Experiment gives LiNbO3 a density of 4.6 g/cm³. Experiments find that CaF2 (fluorite) has a density of 3.2 g/cm³. Experiment gives S (α, orthorhombic, 298 K) a density of 2.065 g/cm³. Experiment gives YbIn2Te4 (hexagonal) a density of 6.6 g/cm³. Experiment gives K2SeO4 (298 K) a density of 3.07 g/cm³. Experiment gives CsF a density of 4.65 g/cm³. Experiments find that MgAl2(SO4)4(H2O)22 (pickeringite) has a density of 1.84 g/cm³. Experiment gives Tm (293 K) a density of 9.31 g/cm³.